Experimental results

- TiSi (rhombic): resistivity (lab-measured) 63 μΩ cm